Measured properties

composition & method & monoclinic angle β [°] \\
\hline
I2O5 & experiment & 107.18 \\
CaZr(Si6O15)(H2O)3 (armstrongite) & experiment & 109.3 \\
FeAsS (arsenopyrite) & experiment & 112.2 \\
Na2HAsO4(H2O)7 (P21/n setting with c > a) & experiment & 95.5 \\
Ni(NH4)4(P3O9)2(H2O)4 & experiment & 95.89 \\
Mo4O11 (η (monoclinic)) & experiment & 94.3 \\
Na1.5FePO4F (monoclinic distortion of orthorhombic Pbcn parent, half-oxidized) & experiment & 91.22 \\
K2Pd(OH)4 & experiment & 102.13 \\
MgSmSi2O5N (diopside type pyroxene) & experiment & 105.79 \\
MgNd2TiO6 (powder, monoclinic perovskite) & experiment & 90.01 \\
Sr(Na0.25Sb0.75)O3 (powder, distorted perovskite) & experiment & 89.953 \\
MgCe2(CO3)4 (sahamalite) & experiment & 106.7 \\
SmI2 & experiment & 97.9 \\
K2.15Pb1.70Sb8.15Se15 (monoclinic, 298 K) & experiment & 98.664 \\
Li2MgSiO4 (monoclinic P21/n) & experiment & 90.46 \\
NH4CaP3O9 (P21/n setting) & experiment & 90.11 \\
FeSO4(H2O)6 (ferrohexahydrite) & experiment & 98.37 \\
Li4ZnTeO6 (polycrystal, monoclinic) & experiment & 110.83 \\
Cu2Cl(OH)3 (botallackite) & experiment & 92.75 \\
Sr10Al6O19 (monoclinic) & experiment & 103.68 \\
Yb4Si2O7N2 & experiment & 111.3 \\
KB5O8 (γ) & experiment & 95.8 \\
Mn(TaO3)2 (monoclinic) & experiment & 90.97 \\
MgSO4(H2O) (kieserite) & experiment & 117.7 \\